Experimental results

SiO2 (amorphous, substrate) by measurement -> Young's modulus 73 GPa
Be (polycrystal, 298 K) by measurement -> Young's modulus 287.14 GPa
Mg (hcp, average) by measurement -> Young's modulus 41 GPa
Cs (Im-3m, bcc) by measurement -> Young's modulus 1.79 GPa
Mg3Si2O5(OH)4 (chrysotile, asbestos fibres, tensile, along fibre axis) by measurement -> Young's modulus 160 GPa
W2B5 (293 K) by measurement -> Young's modulus 774.73 GPa
Ag0.9Cd0.1 by measurement -> Young's modulus 60 GPa
TiC by measurement -> Young's modulus 480 GPa
Ru (close-packed hexagonal) by measurement -> Young's modulus 412 GPa
Al2O3 (ceramic, sintered) by measurement -> Young's modulus 325 GPa
B4C (whisker) by measurement -> Young's modulus 482.6 GPa
Al2O3 (ceramic, α, >99.8% alumina, grain size 3-6 um) by measurement -> Young's modulus 380 GPa
HfB2 (298 K) by measurement -> Young's modulus 500 GPa
Al2O3 (ceramic, coarse-grained) by measurement -> Young's modulus 360 GPa
Mg (soft) by measurement -> Young's modulus 45 GPa
In (I4/mmm, tetragonal, In type) by measurement -> Young's modulus 10.6 GPa
Mo2C by measurement -> Young's modulus 544 GPa
Ca5(PO4)3OH (powder, apatite, natural mineral, isotropic compact, extrapolated from high pressure to full density) by measurement -> Young's modulus 114 GPa
Si3N4 (ceramic, pressureless sintered) by measurement -> Young's modulus 300 GPa
Ca5(PO4)3OH (hydroxyapatite, mineral) by measurement -> Young's modulus 114 GPa
Al2O3 (fiber) by measurement -> Young's modulus 379 GPa
SiO2 (amorphous, fused silica) by measurement -> Young's modulus 73.03 GPa
Pu (α, 293 K) by measurement -> Young's modulus 98.4 GPa
Ti2AlN (film, (001) face, single-crystal film on MgO(111)) by measurement -> Young's modulus 270 GPa